Measured properties

[measured] Na2O (298 K): cohesive energy = 210 kcal/mol
[measured] Ti (enthalpy of atomisation at 298 K, 298 K): cohesive energy = 112.7 kcal/mol
[measured] B (sublimation enthalpy at 298 K, recommended mean, 298 K): cohesive energy = 132.8 kcal/mol
[measured] Tc (P63/mmc, hcp, enthalpy of atomization, 298 K): cohesive energy = 152 kcal/mol
[measured] Hf (heat of sublimation): cohesive energy = 150 kcal/mol
[measured] LaN (six-coordinate structure): cohesive energy = 289 kcal/mol
[measured] KCl (enthalpy of atomisation at 298 K, 298 K): cohesive energy = 154.7 kcal/mol
[measured] Sb (rhombohedral, sublimation enthalpy to monatomic gas, 298.15 K): cohesive energy = 62.7 kcal/mol
[measured] Si (diamond, sublimation enthalpy to monatomic gas, 298.15 K): cohesive energy = 107.7 kcal/mol
[measured] K (enthalpy of formation of gaseous atoms, 298 K): cohesive energy = 21.3 kcal/mol
[measured] V (298 K): cohesive energy = 123 kcal/mol
[measured] MoC0.49 (Mo2C, 298 K): cohesive energy = 239 kcal/mol
[measured] In (enthalpy of atomization at 298 K, 298 K): cohesive energy = 58 kcal/mol
[measured] Hg (solid, heat of sublimation at 0 K, 0 K): cohesive energy = 15.5 kcal/mol
[measured] AgCl (298 K): cohesive energy = 127.2 kcal/mol
[measured] Sb (enthalpy of atomization from standard state, 298 K): cohesive energy = 60.8 kcal/mol
[measured] C (atomization energy of solid carbon): cohesive energy = 171.3 kcal/mol
[measured] Zn (P63/mmc, hcp, heat of atomization at 25 C, 298 K): cohesive energy = 31.19 kcal/mol
[measured] K (enthalpy of atomization from standard state, 298 K): cohesive energy = 21.51 kcal/mol
[measured] Ba (sublimation heat at 0 K, 0 K): cohesive energy = 42 kcal/mol
[measured] Na (heat of sublimation): cohesive energy = 25.9 kcal/mol
[measured] Te: cohesive energy = 47.6 kcal/mol
[measured] Cu: cohesive energy = 81 kcal/mol
[measured] Tl (heat of atomization, 300 K): cohesive energy = 43 kcal/mol
[measured] Sc (heat of vaporization at 0 K): cohesive energy = 89.9 kcal/mol
[measured] B (standard enthalpy of atomisation): cohesive energy = 133 kcal/mol
[measured] K (0 K): cohesive energy = 22.6 kcal/mol
[measured] Te (0 K): cohesive energy = 46 kcal/mol
[measured] Ta (enthalpy of atomisation at 298 K, 298 K): cohesive energy = 186.8 kcal/mol
[measured] Er: cohesive energy = 70.7 kcal/mol
[measured] Sr (heat of formation of gaseous atoms): cohesive energy = 39 kcal/mol
[measured] Mo (enthalpy of atomization at 298.15 K, 298 K): cohesive energy = 157.7 kcal/mol